Sn4OF6 (shortest bond at Sn1 site, for Sn-F) by measurement -> bond length 2 Å
IrAs3 (Im-3, skutterudite, shorter edge of rectangular anion ring, for As-As, 298 K) by measurement -> bond length 2.5 Å
CsH3(SeO3)2 (phase I, O(4)-H(4), for O-H, 298 K) by measurement -> bond length 1 Å
AgI (F-43m, zincblende, form listed as stable above 146 C, for Ag-I) by measurement -> bond length 2.8 Å
U (Cmcm, α, orthorhombic A20, for U-U, 293 K) by measurement -> bond length 2.8 Å
Pb2O3 (monoclinic, Pb(II)-O, shortest of six, for Pb-O) by measurement -> bond length 2.3 Å
PuBi (Fm-3m, NaCl type (B1), for Pu-Bi) by measurement -> bond length 3.2 Å
CuHg2Ti (F-43m, ordered NaTl-type variant, for Cu-Hg) by measurement -> bond length 2.7 Å